Laboratory data

CaHAsO4(H2O)2 (pharmacolite, artificial crystals, 288 K) by measurement -> density 2.754 g/cm³
SiC (ceramic, sintered, 298 K) by measurement -> density 3.2 g/cm³
Cr2O3 by measurement -> density 5.1 g/cm³
Mg2B2O5 (P21/c, suanite) by measurement -> density 2.91 g/cm³